Laboratory data

GaAs (before heat treatment, ideality factor 1.01, with Au) was studied experimentally, and its Schottky barrier for electrons equals 0.85 eV.
As measured, ZnSe (vacuum-cleaved surface, with Pt, 298 K) is found to have a Schottky barrier for electrons of 1.4 eV.
As measured, InP (n-type, with Au) is found to have a Schottky barrier for electrons of 0.52 eV.
Si (n-type, with NiSi) was studied experimentally, and its Schottky barrier for electrons equals 0.64 eV.
As measured, Ta2O5 (amorphous, film, effective barrier, bottom interface, CVD Ta2O5 on W, with W) is found to have a Schottky barrier for electrons of 0.67 eV.
SiO2 (amorphous, film, thermally grown oxide on 3C-SiC, average of MOS structures, with Al) was studied experimentally, and its Schottky barrier for electrons equals 3.466 eV.
As measured, GaAs ((110) face, n-type, clean surface, with Al) is found to have a Schottky barrier for electrons of 0.85 eV.
As measured, ZnO ((000-1) face, O-polar, ideality factor 1.2, with Pd) is found to have a Schottky barrier for electrons of 0.68 eV.